When La2O3 (lowest temperature range, probably extrinsic, 773 to 973 K) is measured, the activation energy of ionic conduction is 0.27 eV.